Laboratory data

As measured, C (P63/mmc, graphite, in the basal plane, 298 K) is found to have an electron mobility of 20000 cm²/(V s).
As measured, GaAs (F-43m, 1e+19 carriers per cm³, zincblende, approximate, doping about 1e19 cm-3, 300 K) is found to have an electron mobility of 2200 cm²/(V s).
GaN (film, 1e+18 carriers per cm³, Si-doped MBE epilayer, 298 K) was studied experimentally, and its electron mobility equals 220 cm²/(V s).
PbI2 (along c, drift, 298 K) was studied experimentally, and its electron mobility equals 8 cm²/(V s).
As measured, Ge (pure material, approximate guide value, 300 K) is found to have an electron mobility of 3900 cm²/(V s).
As measured, Si (weak doping limit, 300 K) is found to have an electron mobility of 1450 cm²/(V s).
As measured, Cd0.8Zn0.2Te (undoped, high-pressure Bridgman, drift, 298 K) is found to have an electron mobility of 1350 cm²/(V s).
GaAs (maximum reported, 298 K) was studied experimentally, and its electron mobility equals 8000 cm²/(V s).
As measured, Si (approximate value, 300 K) is found to have an electron mobility of 1500 cm²/(V s).
As measured, Si (amorphous, hydrogenated a-Si:H, 298 K) is found to have an electron mobility of 1 cm²/(V s).
As measured, SiC (P63mc, 5.2e+17 carriers per cm³, 6H, n-type, nitrogen doped, compensated, Hall, 298 K) is found to have an electron mobility of 136 cm²/(V s).
CdTe (F-43m, zinc blende, Hall, 10 K) was studied experimentally, and its electron mobility equals 60000 cm²/(V s).
(ZrO2)0.9(Y2O3)0.1 (Fm-3m, fluorite, 1073 K) was studied experimentally, and its electron mobility equals 0.015 cm²/(V s).
As measured, Pb0.99965In0.00035Te0.99965I0.00035 (polycrystal, 6.6e+18 carriers per cm³, n-type, spark plasma sintered, Hall, 300 K) is found to have an electron mobility of 760 cm²/(V s).
GaAs (undoped, drift, 300 K) was studied experimentally, and its electron mobility equals 8500 cm²/(V s).